Experimental results

Q: What density has been measured for LaH3 (powder)?
A: 5.14 g/cm³.

Q: What density has been measured for NaKMnSi4O10 (P-1, manaksite, calculated from X-ray cell)?
A: 2.71 g/cm³.

Q: What density has been measured for InAs (300 K)?
A: 5.68 g/cm³.

Q: What density has been measured for Bi2Te2S (R-3m, tetradymite, natural mineral)?
A: 7.581 g/cm³.

Task: give the experimental result for Cu (polycrystal, tube).
Answer: density 8.89 g/cm³

Q: What density has been measured for LiCoO2 (α-NaFeO2 type)?
A: 5.16 g/cm³.

Q: What density has been measured for B4C (whiskers)?
A: 2.52 g/cm³.

Task: give the experimental result for Mo5SiB2 (T2).
Answer: density 8.81 g/cm³

Task: give the experimental result for Sc (hexagonal).
Answer: density 2.985 g/cm³

Q: What density has been measured for (NH4)3ThF7 (Pnma, calculated from X-ray cell)?
A: 3.57 g/cm³.

Task: give the experimental result for CoF2(H2O)4 (298 K).
Answer: density 2.192 g/cm³

Task: give the experimental result for Cr2O3(H2O)2.
Answer: density 3.32 g/cm³

Task: give the experimental result for CaF2 (Fm-3m, fluorite, specific gravity of natural mineral).
Answer: density 3.18 g/cm³

Task: give the experimental result for Sb (rhombohedral, 298 K).
Answer: density 6.68 g/cm³

Q: What density has been measured for NaF (Fm-3m, villiaumite)?
A: 2.8 g/cm³.

Task: give the experimental result for NpBe13.
Answer: density 4.347 g/cm³

Task: give the experimental result for KAlSiO4 (kaliophilite).
Answer: density 2.61 g/cm³

Task: give the experimental result for LaSi (orthorhombic).
Answer: density 5.386 g/cm³

Q: What density has been measured for Ba(UO2)2V2O8(H2O)5 (Pbcn, francevillite, calculated from X-ray cell)?
A: 4.46 g/cm³.

Q: What density has been measured for BaSO4 (Pnma, barite)?
A: 4.467 g/cm³.

Q: What density has been measured for NaB(CN)4 (cubic, calculated from X-ray cell)?
A: 1.15 g/cm³.

Task: give the experimental result for LaN.
Answer: density 6.813 g/cm³

Task: give the experimental result for SnI2 (298 K).
Answer: density 5.28 g/cm³

Q: What density has been measured for CaMgSi2O6 (diopside, 298 K)?
A: 3.277 g/cm³.

Task: give the experimental result for C (graphite, true density of electrographite).
Answer: density 2.21 g/cm³

Q: What density has been measured for Mg38Al57Ca5 (powder, amorphous, as-milled amorphous powder, may read 1-2% low from cracks)?
A: 2.25 g/cm³.

Task: give the experimental result for Cu0.903Zn0.097.
Answer: density 8.73 g/cm³

Q: What density has been measured for KNO3 (orthorhombic (saltpeter), printed as specific gravity, 283.75 K)?
A: 2.11 g/cm³.

Q: What density has been measured for Pb2Zn(OH)4(SO4)(H2O) (cherokeeite, calculated from X-ray cell)?
A: 5.011 g/cm³.

Task: give the experimental result for Gd2S3 (α (orthorhombic)).
Answer: density 6.19 g/cm³

Task: give the experimental result for Al4Ta3O13(OH) (simpsonite).
Answer: density 6.7 g/cm³

Q: What density has been measured for Pt0.6466Ir0.3534 (polycrystal, annealed)?
A: 21.79 g/cm³.